compound, source, activation energy of diffusion [kJ/mol]
"Cr0.0947Fe0.9053 (polycrystal, fcc, for Ni)", measured, 265
"Be (for Cu, along c, 693 to 1273 K)", measured, 199
"Al0.9624Zn0.0376 (polycrystal, for Zn, 613 to 893 K)", measured, 117
"UO2 (for Th, 1473 to 1773 K)", measured, 410
"Co (polycrystal, paramagnetic range, for Ni, 1409 to 1643 K)", measured, 282
"Ca2Mg0.75Al0.5Si1.75O7 (melilite, for O, 973 to 1573 K)", measured, 134
"Ag0.06Au0.94 (110mAg tracer, for Ag, 936 to 1234 K)", measured, 168
"Ta (interstitial solute, for O)", measured, 106
"Fe (γ (fcc), for N)", measured, 168
"PbO (for Pb, 873 to 953 K)", measured, 268
"Ti (α, for H, 298 to 373 K)", measured, 60
"NdPO4 (P21/c, monazite, 3He, synthetic, for He)", measured, 215
"Pu (γ (orthorhombic), for Pu)", measured, 118
"Mg2SiO4 (forsterite, for Mg, 1573 to 1773 K)", measured, 277
"Mo (Im-3m, bcc, for Mo)", measured, 460
"MoSi2 (approximate value, for Si)", measured, 250
"Zr0.9902Fe0.0098 (polycrystal, for Zr, 1258 to 1518 K)", measured, 149
"Fe (δ, bcc, for Fe, 1701 to 1765 K)", measured, 241
"FeAl (Pm-3m, B2, approximate composition, for In)", measured, 257
"Pr (for Cu, 930 to 1060 K)", measured, 76
"Fe (α, paramagnetic Q; ferromagnetic Q(1+0.133s^2), for Cr, 885 to 1174 K)", measured, 267
"Ag (for Zn, 916 to 1198 K)", measured, 175
"Al0.481Li0.519 (polycrystal, for Li, 300 to 368 K)", measured, 9.2
"MgO (Fm-3m, rock salt, for O)", measured, 343
Au (for Sn), measured, 143
"Fe (γ, for Fe)", measured, 293
"Pr (polycrystal, α, for Zn, 876 to 1040 K)", measured, 104
Au (for Ag), measured, 170
"U0.39Zr0.61 (polycrystal, for U, 1173 to 1338 K)", measured, 169
"Y2O3 (C-type, self-diffusion, for Y)", measured, 301
"Ag0.06Au0.94 (198Au tracer, for Au, 991 to 1283 K)", measured, 176
"Fe0.547Ni0.453 (polycrystal, for Ni, 1258 to 1578 K)", measured, 303